compound & method & formation enthalpy [kcal/mol] \\
\hline
SeO2 (from amorphous selenium) & experiment & -57.08 \\